In the laboratory, Si ((110) face, n-type, epitaxial (110), 7-fold {111}A interface, with NiSi2) shows a Schottky barrier for electrons of 0.65 eV. In the laboratory, ZnO (chemically cleaned, air-exposed, with Au) shows a Schottky barrier for electrons of 0.67 eV. In the laboratory, SiC (P63mc, 4H, n-type, before anneal, with Ti0.58W0.42) shows a Schottky barrier for electrons of 1.22 eV. In the laboratory, HfO2 (film, Al/HfO2/SiO2/Si stack, with Al) shows a Schottky barrier for electrons of 2.3 eV. According to lab measurements, ZnO (n-type, sputtered W, annealed at 700 C, no ozone cleaning, with W) has a Schottky barrier for electrons of 0.45 eV. In the laboratory, Si (n-type, cleaved surface, metal deposited in UHV, with W) shows a Schottky barrier for electrons of 0.61 eV. In the laboratory, GaN (film, Ga-face, n-type, 30 um drift layer, with Ni) shows a Schottky barrier for electrons of 0.78 eV. According to lab measurements, Si (n-type, with Pd2Si) has a Schottky barrier for electrons of 0.75 eV. In the laboratory, GaAs ((100) face, n-type, 0.5 A Te interlayer, with Au) shows a Schottky barrier for electrons of 0.89 eV. In the laboratory, Si ((001) face, n-type, with NiSi2) shows a Schottky barrier for electrons of 0.4 eV. According to lab measurements, SiO2 (amorphous, film, metal Fermi level to oxide conduction band edge, with Ni) has a Schottky barrier for electrons of 3.65 eV. According to lab measurements, GaAs ((001) face, laterally homogeneous contact, image-force corrected, with Ti) has a Schottky barrier for electrons of 0.85 eV. In the laboratory, Si ((111) face, epitaxial type A, 7-fold interface, with NiSi2) shows a Schottky barrier for electrons of 0.65 eV. According to lab measurements, ZnSe (n-type, highest reported value, with Pb, 300 K) has a Schottky barrier for electrons of 1.15 eV. In the laboratory, SiC (n-type, highest reported value, with Pt, 300 K) shows a Schottky barrier for electrons of 1.7 eV. In the laboratory, GaAs ((110) face, n-type, clean surface, with Mn) shows a Schottky barrier for electrons of 0.72 eV. In the laboratory, Si (n-type, with Al) shows a Schottky barrier for electrons of 0.75 eV. According to lab measurements, In0.1Ga0.9N (film, 6e+17 carriers per cm³, n-type, contact annealed at 500 C, with Ir) has a Schottky barrier for electrons of 0.82 eV. In the laboratory, TiO2 (film, approximate, air pressure lowered to 40 mbar, with Au) shows a Schottky barrier for electrons of 1 eV. In the laboratory, GaAs (with Bi, 300 K) shows a Schottky barrier for electrons of 0.89 eV. According to lab measurements, Si ((111) face, n-type, with Ni) has a Schottky barrier for electrons of 0.61 eV. In the laboratory, Si ((100) face, n-type Si, approximate, with PtSi) shows a Schottky barrier for electrons of 0.86 eV. According to lab measurements, Ge (n-type; average where reported values spread, with Ru, 300 K) has a Schottky barrier for electrons of 0.38 eV. In the laboratory, SiO2 (amorphous, film, thermally grown oxide, with Au) shows a Schottky barrier for electrons of 4.2 eV. According to lab measurements, Si (n-type, with Cu) has a Schottky barrier for electrons of 0.69 eV. In the laboratory, GaAs (with Mo) shows a Schottky barrier for electrons of 0.68 eV. In the laboratory, Ta2O5 (film, assuming tunnelling mass 0.5 m0; PECVD film, thin WO2.9 layer at interface, with W) shows a Schottky barrier for electrons of 1.32 eV. According to lab measurements, Si ((001) face, n-type, Co(6) interface, non-uniform junction, with CoSi2) has a Schottky barrier for electrons of 0.78 eV. In the laboratory, SiO2 (amorphous, film, zero oxide field, with Cu) shows a Schottky barrier for electrons of 3.8 eV. In the laboratory, CdTe (laterally homogeneous contact, extrapolated to ideality factor 1, with Fe) shows a Schottky barrier for electrons of 0.68 eV. In the laboratory, GaSb (n-type, not corrected for image-force lowering, with Au) shows a Schottky barrier for electrons of 0.6 eV. According to lab measurements, GaP (with Cr, 300 K) has a Schottky barrier for electrons of 1.06 eV.